Values from experiment

[experimental] Cu (adiabatic value raised about 5% to isothermal, 298 K): pressure derivative of the bulk modulus = 5.87
[experimental] Na (bcc, adiabatic bulk modulus, isothermal pressure derivative, 298 K): pressure derivative of the bulk modulus = 3.6
[experimental] GaAs: pressure derivative of the bulk modulus = 4.56
[experimental] Er: pressure derivative of the bulk modulus = 3.5
[experimental] BaF2 (298 K): pressure derivative of the bulk modulus = 5.1
[experimental] AlO(OH) (Pnma, powder, diaspore, Birch equation fit, 0 to 65 GPa): pressure derivative of the bulk modulus = 4.4
[experimental] As2Se3 (amorphous, isothermal, at small pressures, 298 K): pressure derivative of the bulk modulus = 7.86
[experimental] Si (Fd-3m, polycrystal, Type II clathrate Si136, 298 K): pressure derivative of the bulk modulus = 5.2